Reported measurements

Ca (α, 300 K) was studied experimentally, and its density equals 1.55 g/cm³.
As measured, ZnFe4(SO4)6(OH)2(H2O)18 (zincocopiapite) is found to have a density of 2.181 g/cm³.
Pb7Bi4Se13 (monoclinic, X-ray density, 298 K) was studied experimentally, and its density equals 7.96 g/cm³.
Cl (solid, solidified gas) was studied experimentally, and its density equals 2.09 g/cm³.
U (Im-3m, gamma, bcc, calculated from lattice constants, 1073 K) was studied experimentally, and its density equals 17.91 g/cm³.
As measured, SiO2 (quartz, from specific gravity) is found to have a density of 2.66 g/cm³.
BeBr2 (orthorhombic) was studied experimentally, and its density equals 3.47 g/cm³.
As measured, Ga (α) is found to have a density of 5.9 g/cm³.
As measured, Tb (α, 293 K) is found to have a density of 8.27 g/cm³.
LiH (isotopically enriched, 99.9% 7Li, 298 K) was studied experimentally, and its density equals 0.7829 g/cm³.
Pt0.9Ir0.1 was studied experimentally, and its density equals 21.53 g/cm³.
MnSO4(H2O)5 (triclinic, specific gravity, 288 K) was studied experimentally, and its density equals 2.103 g/cm³.
As measured, AgI (298 K) is found to have a density of 5.71 g/cm³.
Cu6WSnS8 (kiddcreekite, cubic, calculated from X-ray cell) was studied experimentally, and its density equals 4.934 g/cm³.
CaWO4 (scheelite, specific gravity of natural mineral) was studied experimentally, and its density equals 6.1 g/cm³.
BaTiO3 (tetragonal) was studied experimentally, and its density equals 6.01 g/cm³.